- TaN (hexagonal, 298 K): formation enthalpy (measured) -58.1 kcal/mol
- Na2H2P2O7(H2O)6 (298 K): formation enthalpy (measured) -1085.5 kcal/mol
- Cu2S (β, 298 K): formation enthalpy (measured) -19 kcal/mol
- PtS2 (298 K): formation enthalpy (measured) -26.4 kcal/mol
- CuWO4: formation enthalpy (measured) -250 kcal/mol
- PaBr4 (298 K): formation enthalpy (measured) -197 kcal/mol
- CoF2 (298 K): formation enthalpy (measured) -157 kcal/mol
- CaSO4 (anhydrite, insoluble form, 298 K): formation enthalpy (measured) -342.76 kcal/mol